formula	electronic permittivity (experimental)
CdCr2Se4 (spinel, 80 K)	11.3
HgTe (1.4e+18 carriers per cm³, n-type, background value at plasma edge, zero field, 296 K)	14.1
AgInSe2 (in the basal plane, 300 K)	7.2
KI (Fm-3m, NaCl structure, square of refractive index)	2.69
MgO (Fm-3m, NaCl type)	2.95
TiSe2 (in the basal plane)	38.6
CdCr2Se4 (79 K)	9
LiF (Fm-3m, NaCl structure, square of refractive index)	1.92
GaAs	11.3
GaN	5.4
ZnSnP2 (F-43m, disordered zincblende, 300 K)	8.3
Rb6C60 (low-frequency limit of electronic response from energy loss function)	7.1
CdSe (in the basal plane)	5.98
CdSe (P63mc, wurtzite, along c)	5.96
RbI (square of refractive index)	2.63
AlP (F-43m, sphalerite, derived from refractive index measurements)	7.5
Sb2Te3 (R-3m, along c)	30
CdTe (298 K)	6.9
GeTe (crystalline, degenerate p-type)	37
CaF2 (Fm-3m, fluorite, square of refractive index)	2.06
GaP (300 K)	9.11
In2Se3 (α, in the basal plane)	9.53
CdGeP2 (I-42d, chalcopyrite, along c)	10.274
AgCl (Fm-3m, NaCl type)	4.04